Experimental results

composition & method & unit cell \\
\hline
Yb0.02Ir4Sb12 (filled skutterudite, Yb content approximate) & experiment & a = 9.243 Å \\
(La0.95Ba0.05)2CuO4 (I4/mmm, K2NiF4 type, tetragonal) & experiment & a = 3.782 Å, c = 13.168 Å \\
SrSnO3 (perovskite) & experiment & a = 4.033 Å \\
SmTaO4 (monoclinic) & experiment & a = 5.455 Å \\
CsCoCrF6 (powder, cubic) & experiment & a = 10.35 Å \\
Nb2C (Mo2C type, hexagonal) & experiment & a = 3.122 Å \\
SiO2 (α, quartz type (C8)) & experiment & a = 4.91 Å, c = 5.4 Å \\
Li2BeSiO4 (liberite) & experiment & a = 4.68 Å, b = 4.95 Å, c = 6.13 Å \\
KMnF3 (Pm-3m, cubic perovskite, 298 K) & experiment & a = 4.189 Å \\
NdTiO2N (orthorhombic perovskite) & experiment & a = 5.549 Å, b = 7.802 Å, c = 5.529 Å \\
Ce0.8Sm0.2O2 (oxygen-deficient, O2-delta) & experiment & a = 5.431 Å \\
UCo2 (Fd-3m, MgCu2 type) & experiment & a = 6.99 Å \\